Values from experiment

## Na3GdI6 (incongruent)
Measured results
melting point: 463 °C